LiFeTiO4 (spinel, quenched from 1000 °C) | measured | Curie temperature 380 K
Cr3Te4 (monoclinic) | measured | Curie temperature 320 K
Ni(Cr0.60Fe0.40)2O4 (Fd-3m, polycrystal, cubic spinel, ferrimagnetic, at 200 Oe) | measured | Curie temperature 504 K
FeCr2O4 (chromite) | measured | Curie temperature 80 K
NdCr2Al20 | measured | Curie temperature 1.7 K
Tb0.803Pr0.197 (P63/mmc, hcp) | measured | Curie temperature 163.5 K
Ni2MnSb | measured | Curie temperature 334 K
GdFe3 (R-3m, PuNi3 type) | measured | Curie temperature 728 K
Mn2TiO4 (P4322, α, tetragonal distorted spinel) | measured | Curie temperature 62 K
UPtAl (P-62m, ZrNiAl type) | measured | Curie temperature 42.5 K
La0.7Ca0.165Sr0.135MnO3 (orthorhombic, orthorhombic and rhombohedral phases coexist in sample) | measured | Curie temperature 309 K
Pr0.7Ca0.1Sr0.2MnO3 | measured | Curie temperature 207.1 K
FeV2O4 (spinel) | measured | Curie temperature 110 K
GdFe5Al7 | measured | Curie temperature 268 K
Pr0.5Eu0.1Sr0.4MnO3 | measured | Curie temperature 270 K
Eu3Fe5O12 (amorphous, ferrimagnetic) | measured | Curie temperature 62 K
BaFe12O19 | measured | Curie temperature 730 K
Mn3(Cr(CN)6)2(H2O)15 (polycrystal, approximate) | measured | Curie temperature 65 K
Co2Zr0.85Al1.15 (Fm-3m, polycrystal, L21 Heusler) | measured | Curie temperature 188 K
CuCr2Te4 | measured | Curie temperature 329 K
Gd3Fe5O12 (Ia-3d, garnet) | measured | Curie temperature 562 K
Ni74Al16Fe10 (Pm-3m, powder, L1_2, ordered state, after heating ball-milled powder, at 2 kOe) | measured | Curie temperature 570 K
Ni54.33Mn21.37Ga24.30 (powder, on heating, after ordering anneal, in martensitic state) | measured | Curie temperature 315.1 K
La0.67Ca0.33MnO3 (float zone crystal) | measured | Curie temperature 262.2 K
Cr5S6 (approximate) | measured | Curie temperature 305 K
La0.7Sr0.3Mn0.9Cu0.1O3 (R-3c) | measured | Curie temperature 300 K
Mn3ZnC | measured | Curie temperature 338 K
Ho (hexagonal, approximate) | measured | Curie temperature 20 K
Fe3O4 (magnetite, ferrimagnetic) | measured | Curie temperature 849.5 K
CrBr3 | measured | Curie temperature 35 K
LaMn2Si2 | measured | Curie temperature 310 K
Co3B | measured | Curie temperature 747 K